Experimental results

Sb (298 K) | lab-measured | standard entropy 45.52 J/(mol K)
CdTe (298 K) | lab-measured | standard entropy 100 J/(mol K)
Eu (Im-3m, bcc, 298 K) | lab-measured | standard entropy 77.81 J/(mol K)
C (crystalline reference state, 298.15 K) | lab-measured | standard entropy 5.74 J/(mol K)
MgSO4 (298 K) | lab-measured | standard entropy 95.4 J/(mol K)
Ba(OH)2 (orthorhombic) | lab-measured | standard entropy 100 J/(mol K)
ZrCl2 | lab-measured | standard entropy 110 J/(mol K)
Ca3(PO4)2 (rhomb, 298 K) | lab-measured | standard entropy 236 J/(mol K)
SrO (298 K) | lab-measured | standard entropy 54.43 J/(mol K)
K2O (298.15 K) | lab-measured | standard entropy 102 J/(mol K)
Sn (β (white tin), tetragonal, 298 K) | lab-measured | standard entropy 51.2 J/(mol K)
CoCl2 (298.15 K) | lab-measured | standard entropy 109.27 J/(mol K)